Researchers measured CdTe (highest observed, 77 K) and found that its electron mobility is 1 m²/(V s).
Researchers measured Hg0.7Cd0.3Te (film, 1.7e+15 carriers per cm³, n-type, P-doped, 200 C Hg-saturated anneal, Hall, 77 K) and found that its electron mobility is 3.3 m²/(V s).
When HgTe0.8Se0.2 (F-43m, polycrystal, 7e+17 carriers per cm³, zincblende, Hall, 293 K) is measured, the electron mobility is 1.15 m²/(V s).
Researchers measured InSb (highest room-temperature value, approximate, 298 K) and found that its electron mobility is 7.7 m²/(V s).
Researchers measured HgTe (film, epitaxial film, 300 K) and found that its electron mobility is 2.1 m²/(V s).
Researchers measured Te (purest samples) and found that its electron mobility is 0.17 m²/(V s).
When Ge (n-type, 77 K) is measured, the electron mobility is 4 m²/(V s).
Researchers measured CdSe (P63mc, wurtzite, highest reported value, Hall, 300 K) and found that its electron mobility is 0.065 m²/(V s).
Researchers measured C (diamond, low field) and found that its electron mobility is 0.18 m²/(V s).
Researchers measured Cd3As2 (1.8e+18 carriers per cm³, Hall, 77 K) and found that its electron mobility is 4.53 m²/(V s).
When InAs (film, 3.6e+16 carriers per cm³, 2.0 um epilayer on GaAs, Hall) is measured, the electron mobility is 1.5 m²/(V s).
Researchers measured ZnO (highest observed, 77 K) and found that its electron mobility is 0.22 m²/(V s).
Researchers measured GaAs (film, n-type LPE, donors 4.22e14 cm-3, compensation 0.36, 78 K) and found that its electron mobility is 8.6 m²/(V s).
Researchers measured HgTe0.4Se0.6 (F-43m, polycrystal, 8.5e+17 carriers per cm³, zincblende, Hall, 373 K) and found that its electron mobility is 0.91 m²/(V s).
When PbSe (300 K) is measured, the electron mobility is 0.14 m²/(V s).
When Cu (lattice mobility, 298 K) is measured, the electron mobility is 0.0035 m²/(V s).
Researchers measured Cd0.22Hg0.78Te (1.7e+14 carriers per cm³, n-type, untreated, 77 K) and found that its electron mobility is 3.84 m²/(V s).
Researchers measured Bi2Te3 (hexagonal layered) and found that its electron mobility is 0.11 m²/(V s).
Researchers measured ZnSe (highest value, Hall, 300 K) and found that its electron mobility is 0.054 m²/(V s).
Researchers measured PbSe (4.2 K) and found that its electron mobility is 14 m²/(V s).
When GaAs (1.2e+15 carriers per cm³, n-type, total ionized impurities 5.4e15 cm-3, 77 K) is measured, the electron mobility is 3 m²/(V s).
Researchers measured Cd0.19Hg0.81Te (film, 1.5e+17 carriers per cm³, n-type, MBE at 110 C, annealed in Hg, Hall, 77 K) and found that its electron mobility is 2.4 m²/(V s).
Researchers measured InAs0.54Sb0.46 (polycrystal, n-type, 773 K) and found that its electron mobility is 0.5 m²/(V s).